Reported measurements

Task: give the experimental result for Ca2.93Mg0.07Al0.02Si0.98O4.99 (powder, M3, supercell, Z = 36).
Answer: unit cell a = 33.108 Å, b = 7.035 Å, c = 18.521 Å

Q: What unit cell has been measured for Al3.921Cr0.504Si1.575O9.788 (mullite, formula from wt% analysis)?
A: a = 7.57 Å, b = 7.712 Å, c = 2.902 Å.

Q: What unit cell has been measured for In0.295Ga0.705As (film, out-of-plane, nearly relaxed epilayer on GaAs)?
A: a = 5.772 Å.

Task: give the experimental result for AgCuF3 (monoclinic distorted perovskite).
Answer: unit cell a = 4.06 Å, b = 3.83 Å, c = 4.06 Å

Task: give the experimental result for Cd (film, hexagonal, 1936 data, probably old angstrom (kX) scale, 358 K).
Answer: unit cell a = 2.977 Å, c = 5.625 Å

Task: give the experimental result for ThNi2 (P6/mmm, AlB2 type).
Answer: unit cell a = 3.96 Å, c = 3.844 Å

Q: What unit cell has been measured for Cs2FeCl4 (orthorhombic)?
A: a = 9.75 Å, b = 13.02 Å, c = 7.48 Å.

Task: give the experimental result for Pb.
Answer: unit cell a = 4.96 Å